Experimental results

formula, source, ferroelectric Curie temperature [K]
Sr2KNb4TiO14F (tetragonal tungsten bronze), experimental, 80
K0.95Li0.05Ta0.56Nb0.44O3 (cooling run), experimental, 325
SbSI (Pna21), experimental, 296
K4Fe(CN)6(H2O)3, experimental, 248.5
BiMnO3 (ferroelectricity disputed), experimental, 760
"GdMnO3 (film, orthorhombic, 110 nm strained film on (001) SrTiO3)", experimental, 75
"SnTe (2.2e+20 carriers per cm³, p-type, approximate)", experimental, 4
"Ba0.75Ca0.25TiO3 (ceramic, at 1 kHz, on heating, sintered at 1350 C)", experimental, 392.09
SrK2Nb4WO15 (tetragonal tungsten bronze), experimental, 338
K0.95Li0.05Ta0.4Nb0.6O3 (thermal expansion anomaly), experimental, 365
K4Mn(CN)6(H2O)3, experimental, 232.8
CsTiOAsO4, experimental, 917
"TbMnO3 (Pnma, perovskite, improper, polarisation along c)", experimental, 27
SbSBr, experimental, 22
KH2PO4 (disordered to ordered transition), experimental, 122
LiNbO3 (approximate), experimental, 1483
"NaNO2 (Imm2, III, first-order transition from ferroelectric III to antiferroelectric phase II)", experimental, 436.5